Values from experiment

[experimental] Al2Si2O5(OH)4 (at 589 nm, kaolinite, mean index): refractive index = 1.56
[experimental] SiO2 (at 546 nm, quartz, in the basal plane, 623 K): refractive index = 1.5439
[experimental] Al2O3 (film, at 633 nm): refractive index = 1.67
[experimental] PbCO3 (at 589 nm, cerussite, middle principal value): refractive index = 2.077
[experimental] BaTiO3 (at 546 nm, tetragonal 4mm, along c): refractive index = 2.365
[experimental] Ca3Fe2Si3O12 (at 589 nm, andradite garnet (demantoid)): refractive index = 1.89
[experimental] Fe2(SO4)3(H2O)6 (at 589 nm, lausenite, least principal value): refractive index = 1.598
[experimental] Ca2Fe(PO4)2(H2O)4 (at 589 nm, anapaite, single listed index): refractive index = 1.613
[experimental] HfO2 (film): refractive index = 2.05
[experimental] Fe7Si8O22F2 (at 589 nm, cummingtonite, monoclinic, least principal value): refractive index = 1.665
[experimental] AlPO4 (at 589 nm, berlinite): refractive index = 1.524
[experimental] BaPd(CN)4(H2O)4 (at 589 nm, greatest principal value): refractive index = 1.651
[experimental] Ca0.75Na0.25Al1.75Si2.25O8 (at 589 nm, bytownite, triclinic, middle principal value): refractive index = 1.57
[experimental] BaMn2FeOSi2O7(OH) (C2/m, at 589 nm, ericssonite, greatest principal value): refractive index = 1.89
[experimental] Si (Fd-3m, at 1400 nm, diamond): refractive index = 3.49
[experimental] Al2Si2O5(OH)4 (at 589 nm, kaolinite): refractive index = 1.564
[experimental] Eu2O3 (film, at 700 nm): refractive index = 1.88
[experimental] Na7Al5Si7O24(CO3)(H2O)3 (P63mc, at 589 nm, cancrisilite, in the basal plane): refractive index = 1.509
[experimental] Ca5Si6O16(OH)2(H2O)2 (at 589 nm, riversideite, middle principal value): refractive index = 1.601
[experimental] Pb4(SO4)(CO3)2(OH)2 (P21/c, at 589 nm, leadhillite, least principal value): refractive index = 1.87
[experimental] Ca3SiO5 (at 589 nm, alite, monoclinic, middle principal value): refractive index = 1.724
[experimental] Se (amorphous, at 589 nm, 298 K): refractive index = 2.92
[experimental] TiSi2 (at 6199 nm, C54, along b): refractive index = 0.984
[experimental] AgGaSe2 (I-42d, at 2000 nm, in the basal plane): refractive index = 2.6376